Laboratory data

composition	size of the conduction band offset (experimental) [eV]
Si (with GaN)	0.5
Ga2O3 (C2/m, β, AlN by CVD, with AlN)	1.39